BeS is an insulator with a band gap of 5.5 eV. For CdLa2S4, $E_g$ = 2.6 eV.